Experiments find that Cu0.706Zn0.294 (70Cu-30Zn brass by weight, 298 K) has a density of 8.53 g/cm³.

Experiments find that Cd4HgS5 (orthorhombic, X-ray density from lattice parameters) has a density of 5.492 g/cm³.

Experiments find that S (native) has a density of 2.033 g/cm³.

Experiment gives NaIO4 a density of 4.174 g/cm³.

Experiments find that KCl (598 K) has a density of 1.9149 g/cm³.

Experiment gives Si3N4 (theoretical (fully dense) density) a density of 3.2 g/cm³.

Experiment gives NH4Cs2(UO2)2F7 (Immm) a density of 4.62 g/cm³.

Experiments find that Sn (293 K) has a density of 7.288 g/cm³.